Experimental results

formula	reflectance (experimental) [%]
Al (film, at 404.6 nm, evaporated)	90
NiS (millerite, white light, natural mineral, mean value)	57
Cu (at 590 nm, native copper mineral, read from dispersion curve)	68
AgHgAsS3 (C2/c, at 700 nm, laffittite, R2, higher of two polarisations)	29
Ag (film, at 500 nm)	96
CoSbS (Pbca, at 640 nm, paracostibite, R2, natural mineral)	50
Pt (polycrystal, at 7000 nm, fcc, polished)	95
PtAl2 (film, at 653 nm, reflectance maximum near 1.9 eV)	55
As2S3 (P21/c, at 400 nm, orpiment, R2, higher polarised reflectance)	40
Pb (at 589.3 nm, 293 K)	62
PbO (β (massicotite), in air, visible light, rounded)	20
Si3N4 (amorphous, at 413.3 nm)	12
Ag3SbS3 (at 700 nm, pyrargyrite, maximum)	28
CoAsS (cobaltite, orthorhombic, approximate, visible light)	53
PbS (Fm-3m, at 546 nm, galena, polished mineral surface, in air)	43
PbS (Fm-3m, at 650 nm, galena, polished mineral surface, in air)	42